Reported measurements

When NaAlSi3O8 (low albite, triclinic; x2 parallel to b, x1 perpendicular to b and c) is measured, the elastic constant C25 is -7.7 GPa.
When Li2SO4(H2O) (monoclinic, 298 K) is measured, the elastic constant C25 is 5.71 GPa.
Researchers measured CaSO4(H2O)2 (gypsum) and found that its elastic constant C25 is 6.9 GPa.
Researchers measured KAlSi3O8 (microcline, 298 K) and found that its elastic constant C25 is -12 GPa.